As measured, Ag4TeS (cervelleite, X-ray density) is found to have a density of 8.53 g/cm³.
As measured, Ti3Al (stoichiometric binary) is found to have a density of 4.3 g/cm³.
In(OH)3 (dzhalindite) was studied experimentally, and its density equals 4.45 g/cm³.
As measured, Na3P (P63/mmc, Na3As type) is found to have a density of 1.74 g/cm³.
As measured, PrH3 is found to have a density of 5.813 g/cm³.
ThHg3 (P63/mmc, Ni3Sn type, calculated from X-ray lattice parameters) was studied experimentally, and its density equals 14.39 g/cm³.
V (150 K) was studied experimentally, and its density equals 6.028 g/cm³.
K2ZrSi3O9 (wadeite) was studied experimentally, and its density equals 3.1 g/cm³.
As measured, Zn3Sb2 is found to have a density of 6.3 g/cm³.
As measured, CeSI (Pbca, α) is found to have a density of 5.31 g/cm³.
NH4Cl (solid, cubic, 298 K) was studied experimentally, and its density equals 1.527 g/cm³.
As measured, Fe0.943O (cubic, 298 K) is found to have a density of 5.708 g/cm³.
As measured, HgS is found to have a density of 8.19 g/cm³.
AlN (ceramic, sintered substrate) was studied experimentally, and its density equals 3.26 g/cm³.
As measured, Sn (diamond) is found to have a density of 5.771 g/cm³.
As measured, FeAsS (P21/c, arsenopyrite) is found to have a density of 6 g/cm³.
Gd2SiO5 (0.5 mol% Ce-doped) was studied experimentally, and its density equals 6.71 g/cm³.
Al2SiO4F2 (topaz, colourless gem) was studied experimentally, and its density equals 3.56 g/cm³.
As measured, NdIn3S6 (Pbam, orthorhombic, directly measured density) is found to have a density of 4.42 g/cm³.
Eu3Fe5O12 (Ia-3d, garnet) was studied experimentally, and its density equals 6.3 g/cm³.
As measured, LiTaO3 is found to have a density of 7.45 g/cm³.
As measured, BeO (fibre, given as relative density) is found to have a density of 3.03 g/cm³.
As measured, GaAs (solid at melting point, 1511 K) is found to have a density of 5.16 g/cm³.
As measured, TeO2 (paratellurite, 298 K) is found to have a density of 6.018 g/cm³.